Values from experiment

Measurements on Co (for C, 1073 to 1673 K) yield an activation energy of diffusion of 37 kcal/mol. Measurements on V (polycrystal, for Fe, 1233 to 1623 K) yield an activation energy of diffusion of 71 kcal/mol. Measurements on Al0.455Ni0.545 (polycrystal, for Ni, 1273 to 1623 K) yield an activation energy of diffusion of 60 kcal/mol. By experiment, one obtains for Cu (polycrystal, for Ce, 1039 to 1220 K) an activation energy of diffusion of 28 kcal/mol. By experiment, one obtains for Ti0.17U0.83 (γ, intrinsic diffusion, 16.5-18 at% Ti, for Ti, 1223 to 1348 K) an activation energy of diffusion of 40 kcal/mol. Measurements on Pd0.75Cu0.25 (for T) yield an activation energy of diffusion of 5.6 kcal/mol. By experiment, one obtains for MgAl2O4 (spinel, anhydrous, gas exchange, for O) an activation energy of diffusion of 99 kcal/mol. Measurements on Ti (β, chemical diffusion, solid solution range, for O, 1223 to 1687 K) yield an activation energy of diffusion of 48 kcal/mol.